Experimental results

Ge (double donor, negative-U 0/++ occupancy level E(2,0), per electron, for oxygen-related thermal donor TD-2) was studied experimentally, and its defect level below the conduction band equals 0.19 eV.
As measured, GaAs (donor, 0/+, As on Ga site, for As antisite) is found to have a defect level below the conduction band of 0.75 eV.
As measured, Si ((-/2-), DLTS activation energy, for CuH complex) is found to have a defect level below the conduction band of 0.36 eV.
As measured, Si (Pt-related electron trap, silicided sample, for Pt) is found to have a defect level below the conduction band of 0.5 eV.
SiC (P63mc, 6H, for V) was studied experimentally, and its defect level below the conduction band equals 0.85 eV.
As measured, GaAs (donor, low concentration, for Se) is found to have a defect level below the conduction band of 0.006 eV.
As measured, SiC (P63mc, film, 4H, likely acceptor, for V) is found to have a defect level below the conduction band of 0.97 eV.
CdTe (double donor, Te_Cd2+, Te on Cd site, for Te antisite) was studied experimentally, and its defect level below the conduction band equals 0.75 eV.